composition	superconducting temperature (measured) [K]
Ga (orthorhombic)	1.083
Gd0.8Th0.2OFeAs (P4/nmm, ZrCuSiAs type, approximate)	56